- Rb2Sn2S8 (α, monoclinic, calculated from X-ray cell): density (measured) 3.29 g/cm³
- Sr8Ag5Si9 (C222, distorted AlB2 type): density (measured) 4.33 g/cm³